compound & method & density [g/cm³] \\
\hline
Y2O3 (108 K) & experiment & 5.061 \\
Cu2SnS3 (tetragonal) & experiment & 4.774 \\